Cu (recommended thermodynamic lambda) | lab-measured | electron–phonon coupling constant 0.15
Nb0.4Mo0.6 (Im-3m, bcc, McMillan) | lab-measured | electron–phonon coupling constant 0.31
Al (recommended thermodynamic lambda) | lab-measured | electron–phonon coupling constant 0.43
Mo58Ru42 (amorphous, from heat capacity analysis) | lab-measured | electron–phonon coupling constant 0.84
Mo0.5Tc0.5 (bcc, from measured Tc with mu* = 0.13, McMillan) | lab-measured | electron–phonon coupling constant 0.91
Re (empirical value) | lab-measured | electron–phonon coupling constant 0.46
Pb0.4Tl0.6 (tunnelling) | lab-measured | electron–phonon coupling constant 1.15
In0.17Tl0.83 (tunnelling) | lab-measured | electron–phonon coupling constant 0.98
Be (from measured Tc with mu* = 0.13, McMillan) | lab-measured | electron–phonon coupling constant 0.23
LaRhP (I41md) | lab-measured | electron–phonon coupling constant 0.52
V3Ge | lab-measured | electron–phonon coupling constant 0.7
Bi2Se3 ((111) face, surface value, from Debye-Waller temperature dependence) | lab-measured | electron–phonon coupling constant 0.23